Values from experiment

| formula | unit cell, experimental |
|---|---|
| BiCrO3 (perovskite, triclinic cell, angles near 90 deg) | a = 3.9 Å, b = 3.87 Å, c = 3.9 Å |
| V52O64 (I41/amd, tetragonal ordered) | a = 11.72 Å, c = 8.245 Å |
| Fe2F5 (tetragonal) | a = 8.04 Å, c = 9.54 Å |
| HAl(UO2)4(PO4)4(H2O)16 (sabugalite, monoclinic) | a = 19.426 Å, b = 9.843 Å, c = 9.85 Å |
| LaBSiO5 (P31) | a = 6.874 Å, c = 6.717 Å |
| Ti3SnC2 (P63/mmc) | a = 3.14 Å, c = 18.6 Å |
| C70 (hcp, 383 K) | a = 10.54 Å, c = 17.07 Å |
| AgHoSe2 (orthorhombic, AgErSe2 type) | a = 4.21 Å, b = 6.9 Å, c = 13.73 Å |
| Li2MoF6 (P42212, rutile-related) | a = 4.686 Å |
| K2TeO4 (beta-K2SO4 type) | a = 6.3 Å, b = 10.5 Å, c = 7.9 Å |
| CeNi2.67Sn5.44 (GdNi2.67Sn5.44 type) | a = 11.934 Å |
| Tm2O3 (cubic) | a = 10.46 Å |
| Er6Ni2Ga2 (I4/mcm, Y3Rh2 type) | a = 11.48 Å, c = 24.61 Å |
| K2CeCl5 (orthorhombic) | a = 8.022 Å, b = 8.815 Å, c = 12.717 Å |
| AcOF (Fm-3m, fluorite type) | a = 5.943 Å |
| YBO3 (P63/m, vaterite-type, averaged hexagonal sub-cell) | a = 3.776 Å, c = 8.806 Å |
| PaO (Fm-3m, NaCl type, 298 K) | a = 4.961 Å |
| Cu2.47Ba6Cd0.52Sn4S16 (cubic) | a = 14.573 Å |
| Pb3MgNb2O9 (perovskite, 298 K) | a = 4.04 Å |
| Pb (Fm-3m, fcc, 293 K) | a = 4.94 Å |
| Sm2(SO4)3(H2O)8 | b = 6.72 Å |
| Ti3AlN (cubic) | a = 4.112 Å |
| Ta5Si3 (P63/mcm, Mn5Si3 type, Nowotny phase) | a = 7.459 Å, c = 5.215 Å |
| Li2AuSb (fcc, 16 atoms per cell) | a = 6.442 Å |
| BaMg(CO3)2 (R32, norsethite, natural) | a = 5.02 Å |
| Tl2Ge2S5 (monoclinic) | a = 14.967 Å |
| Ca2SrFe2TiO8 (orthorhombic vacancy-ordered perovskite) | a = 5.462 Å, b = 11.311 Å, c = 5.57 Å |
| CuMn2O4 (Fd-3m, spinel, 298 K) | a = 8.33 Å |
| TbMn2O5 | a = 7.325 Å, b = 8.501 Å, c = 5.666 Å |
| Cu12Sb4S13 (I-43m, tetrahedrite) | a = 10.34 Å |
| PbCrO3 (cubic perovskite) | a = 4 Å |
| PdMg (Pm-3m, B2) | a = 3.12 Å |